| formula | cohesive energy [kJ/mol], experimental |
|---|---|
| Pb (enthalpy of atomization from standard state, 298 K) | 195 |